{"formula": "SnSe (orthorhombic)", "source": "experimental", "unit cell": "a = 4.46 Å, b = 11.57 Å, c = 4.19 Å"}
{"formula": "Fe2SiO4 (olivine (fayalite), 296 K)", "source": "experimental", "unit cell": "a = 4.817 Å, b = 10.49 Å, c = 6.091 Å"}
{"formula": "Mg(H2O)6SiF6 (S6_1)", "source": "experimental", "unit cell": "a = 9.52 Å, c = 9.84 Å"}
{"formula": "La1.6Sr0.4CaCu2O6 (I4/mmm)", "source": "experimental", "unit cell": "a = 3.821 Å, b = 3.821 Å, c = 19.599 Å"}
{"formula": "KAg(CN)2 (P-31c)", "source": "experimental", "unit cell": "a = 7.384 Å, c = 17.55 Å"}
{"formula": "TlGaTe2 (I4/mcm, powder, TlSe type, 298 K)", "source": "experimental", "unit cell": "a = 8.43 Å, c = 6.858 Å"}
{"formula": "CaSiN2 (F23, powder, cubic)", "source": "experimental", "unit cell": "a = 14.881 Å"}
{"formula": "PuSi (FeB type, Pbnm setting)", "source": "experimental", "unit cell": "a = 5.727 Å, b = 7.933 Å, c = 3.847 Å"}
{"formula": "Ca2Mg(AsO4)2(H2O)2 (talmessite)", "source": "experimental", "unit cell": "a = 5.874 Å, b = 6.943 Å, c = 5.537 Å"}
{"formula": "Sr2FeReO6 (double perovskite)", "source": "experimental", "unit cell": "a = 5.56 Å, c = 7.87 Å"}
{"formula": "CuZn2InSe4 (F-43m, sphalerite type)", "source": "experimental", "unit cell": "a = 5.72 Å"}
{"formula": "B (A_g)", "source": "experimental", "unit cell": "a = 8.75 Å, c = 5.075 Å"}